Measured properties

Bi2Sr2CaCu2O8.17 (ceramic, onset, oxygen content estimated from resistivity) | experimental | superconducting temperature 88 K
PdSn (B31) | experimental | superconducting temperature 0.41 K
W (film, fcc, metastable fcc film) | experimental | superconducting temperature 4.6 K
Tl0.5Pb0.5Sr2CaCu2O7 (powder) | experimental | superconducting temperature 65 K
Al2NNb3 (A13) | experimental | superconducting temperature 1.3 K
FeSe (PbO-type) | experimental | superconducting temperature 8 K
Hf0.075Ta0.075W0.075Ir0.075Re0.7 (I-43m, α-Mn type) | experimental | superconducting temperature 4.5 K
Nb0.44Ti0.56 (Im-3m, bcc) | experimental | superconducting temperature 9.4 K
Nb3Sn (film, sputtered, annealed at 950 C for 3 h) | experimental | superconducting temperature 17.86 K
HoBa2Cu3O7 (ceramic, orthorhombic 123 structure, approximate) | experimental | superconducting temperature 91 K
ErRh4B4 | experimental | superconducting temperature 8.7 K
AgMo4S5 (hR15 (Mo6PbS8 type)) | experimental | superconducting temperature 9.1 K